Values from experiment

composition, source, thermal conductivity [W/(m K)]
ZrO2 (1273 K), measured, 2.17
"Al2O3 (ceramic, 99.5% alumina substrate, sp gr 3.89)", measured, 32.6
"Bi2Te3 (n-type, 298 K)", measured, 0.8
"KMg3(AlSi3O10)(OH)2 (phlogopite, along c)", measured, 0.6694
"SiO2 (quartz, approximate value for the rock-forming mineral)", measured, 7.1
Rh, measured, 150.6
"Al6Si2O13 (ceramic, mullite)", measured, 5.48
"SiN1.1 (film, low-stress LPCVD nitride, microscale samples)", measured, 3.2
"Bi2Te3 (n-type, 291 K)", measured, 2.8
BeO (373 K), measured, 210
"B4C (ceramic, hot pressed)", measured, 29
"Si (typical value, sensitive to specimen purity, 100 K)", measured, 884
"Al69.7Ni20.3Co10 (decagonal quasicrystal, in quasiperiodic plane, in the basal plane, 298 K)", measured, 5
"Er (P63/mmc, hcp)", measured, 13
"La2.03S3 (I-43d, γ, Th3P4 type, lattice part, electronic part subtracted by Wiedemann-Franz law, 1400 K)", measured, 0.83
"C (graphite, natural graphite, 273 K)", measured, 160
Fe (normal conditions), measured, 84
"Ba0.06Yb0.22Co3.77Fe0.23Sb12 (Im-3, 3e+20 carriers per cm³, filled skutterudite, total, n-type, 298 K)", measured, 2.44
"Mg2Al4Si5O18 (ceramic, cordierite, 298 K)", measured, 4.3
"Sn (I41/amd, white, 293 K)", measured, 65.7
Pb (293 K), measured, 34.89
"H2O (ice, typical value)", measured, 2.22
"C (polycrystal, graphite, dense commercial graphite, 273 K)", measured, 150
"B (polycrystal, 293 K)", measured, 28.6
"TiC (ceramic, typical technical grade)", measured, 36
Pb (113 K), measured, 38.5
"C (diamond, synthetic, 298 K)", measured, 3150
"SiO2 (amorphous, 293 K)", measured, 1.39
"AlN (oxygen 1-5e20 cm-3, 300 K)", measured, 200
W (1273 K), measured, 110
Be (573 K), measured, 129
"Ni0.78Cr0.22 (approximate; composition converted from weight percent, 273 K)", measured, 12